Researchers measured Fe2O3 (R-3c, hematite (α), corundum type, data below 3 GPa, pressure derivative fixed at 4, 300 K) and found that its bulk modulus is 231 GPa.
When CdTe (4-coordinated) is measured, the bulk modulus is 42 GPa.
When CaO (Fm-3m, rock salt, isothermal, converted from adiabatic, 273 K) is measured, the bulk modulus is 106.73 GPa.
Researchers measured S (orthorhombic) and found that its bulk modulus is 7.7 GPa.
Researchers measured Mg (measurement temperature between 1 and 300 K) and found that its bulk modulus is 35.4 GPa.
When Au (Fm-3m, isothermal) is measured, the bulk modulus is 166.7 GPa.
Researchers measured Al70.4Pd21.2Mn8.4 (quasicrystal) and found that its bulk modulus is 110 GPa.
Researchers measured Si (adiabatic) and found that its bulk modulus is 97.1 GPa.
When TaC0.99 (Fm-3m, polycrystal, B1, 298 K) is measured, the bulk modulus is 329 GPa.
Researchers measured KMnF3 (Pm-3m, cubic perovskite, adiabatic, from single-crystal elastic constants, 298 K) and found that its bulk modulus is 64.89 GPa.
When TiO2 (P42/mnm, powder, rutile, isothermal, fitted with K' = 10.6, 298 K) is measured, the bulk modulus is 188 GPa.
Researchers measured BeSe (F-43m, zincblende) and found that its bulk modulus is 92 GPa.